Experimental results

LiF (cubic) | measured | static permittivity 8.9
LiF (100 Hz to 10 MHz, 353 K) | measured | static permittivity 9.11